Laboratory data

Ti2O3 (298 K) | measured | standard entropy 79 J/(mol K)
Na2CO3(H2O)10 (298 K) | measured | standard entropy 564 J/(mol K)
GaP (298 K) | measured | standard entropy 52 J/(mol K)
K2O (cubic, 298.15 K) | measured | standard entropy 94 J/(mol K)
NaAlSi3O8 (analbite, 298.15 K) | measured | standard entropy 226 J/(mol K)
SrO (298.15 K) | measured | standard entropy 55 J/(mol K)
KI (298 K) | measured | standard entropy 105 J/(mol K)
CdI2 (hexagonal, 298 K) | measured | standard entropy 161 J/(mol K)
CrO3 (Ama2, orthorhombic, 298 K) | measured | standard entropy 73 J/(mol K)
NaAlSi3O8 (albite, 298.15 K) | measured | standard entropy 207 J/(mol K)
Bi (298.15 K) | measured | standard entropy 57 J/(mol K)
P (orthorhombic, 298 K) | measured | standard entropy 23 J/(mol K)
NaVO3 (298 K) | measured | standard entropy 114 J/(mol K)
Na2Mg3Al2Si8O22(OH)2 (C2/m, glaucophane, 298 K) | measured | standard entropy 544 J/(mol K)
Ga2Te3 (cubic) | measured | standard entropy 198 J/(mol K)
Zn2SiO4 (willemite, 298 K) | measured | standard entropy 131 J/(mol K)
CaSO4(H2O)0.5 (β, fine-grained, 298 K) | measured | standard entropy 134 J/(mol K)
Cd (hexagonal) | measured | standard entropy 52 J/(mol K)
NbSi2 (hexagonal, 298 K) | measured | standard entropy 70 J/(mol K)
NiO (cubic, 298 K) | measured | standard entropy 38 J/(mol K)
ZnCr2O4 (spinel, normal spinel, includes magnetic entropy, 298 K) | measured | standard entropy 129 J/(mol K)
NbB2 (hexagonal, 298 K) | measured | standard entropy 37 J/(mol K)
NaAlSi2O6 (jadeite, 298 K) | measured | standard entropy 134 J/(mol K)
CuSO4(H2O)3 (298 K) | measured | standard entropy 221 J/(mol K)